Values from experiment

Q: What unit cell has been measured for Ca (P63/mmc, γ, hcp, 723 K)?
A: a = 3.988 Å, c = 6.533 Å.

Task: give the experimental result for PbTe (doped with 0.15 at.% Tl).
Answer: unit cell a = 6.46 Å